{"formula": "TiO2 (Pbca, brookite)", "source": "experimental", "density [g/cm³]": 4}
{"formula": "PbCu2(SeO3)3 (triclinic, X-ray density)", "source": "experimental", "density [g/cm³]": 5.61}
{"formula": "CdS (specific gravity relative to water)", "source": "experimental", "density [g/cm³]": 4.9}
{"formula": "Cd2Nb2O7 (cubic, 298 K)", "source": "experimental", "density [g/cm³]": 6.28}
{"formula": "CaC2 (II)", "source": "experimental", "density [g/cm³]": 2.17}
{"formula": "CsLa2(NH2)7 (Pbca)", "source": "experimental", "density [g/cm³]": 3.2}
{"formula": "(NH4)3HfF7", "source": "experimental", "density [g/cm³]": 2.8}
{"formula": "Fe2O3 (hematite, specific gravity of mineral)", "source": "experimental", "density [g/cm³]": 5.3}
{"formula": "SiO2 (amorphous, silica glass, 296 K)", "source": "experimental", "density [g/cm³]": 2.2}
{"formula": "Fe2(SO4)3(H2O)9 (coquimbite)", "source": "experimental", "density [g/cm³]": 2.137}
{"formula": "Th2N2Sb (I4/mmm, U2N2Sb type, X-ray density)", "source": "experimental", "density [g/cm³]": 9.17}
{"formula": "MnFeSiO4 (Pnma, olivine, 298 K)", "source": "experimental", "density [g/cm³]": 4.249}
{"formula": "Cr2O3", "source": "experimental", "density [g/cm³]": 5.2}
{"formula": "ZnF2 (P42/mnm, rutile)", "source": "experimental", "density [g/cm³]": 4.95}
{"formula": "AmCl3 (hexagonal, 293 K)", "source": "experimental", "density [g/cm³]": 5.78}
{"formula": "Ag3Pb2Sb3S8 (P21/c, diaphorite)", "source": "experimental", "density [g/cm³]": 5.97}
{"formula": "Ti (polycrystal, commercially pure, normalised)", "source": "experimental", "density [g/cm³]": 4.5}
{"formula": "Fe (polycrystal, ingot iron, 99.9+% Fe)", "source": "experimental", "density [g/cm³]": 7.86}
{"formula": "SbI3 (trigonal, specific gravity, 297 K)", "source": "experimental", "density [g/cm³]": 4.848}
{"formula": "Ca2P2O7(H2O)5 (298 K)", "source": "experimental", "density [g/cm³]": 2.25}
{"formula": "W (polycrystal, sintered, rolled and swaged rod)", "source": "experimental", "density [g/cm³]": 19.23}
{"formula": "K2Na6Be4Si14O36(H2O)9 (lovdarite, calculated from X-ray cell)", "source": "experimental", "density [g/cm³]": 2.34}
{"formula": "Ba2SnS4 (α, monoclinic, calculated from lattice parameters)", "source": "experimental", "density [g/cm³]": 4.24}
{"formula": "(NH4)2S2O8 (listed as specific gravity)", "source": "experimental", "density [g/cm³]": 1.98}